compound, source, cohesive energy [kJ/mol]
"Ca (enthalpy of atomisation at 298 K, 298.15 K)", experimental, 178.2
"B (heat of sublimation at 0 K, 0 K)", experimental, 550.6
"Sb (sublimation enthalpy, 298 K)", experimental, 268.2
"Fe (atomization enthalpy of standard state, 298 K)", experimental, 415.5
B (standard atomisation enthalpy), experimental, 590
Hg (solid), experimental, 68
Ce (0 K), experimental, 417
"Cs (standard enthalpy of atomisation from standard state, not 0 K)", experimental, 78.2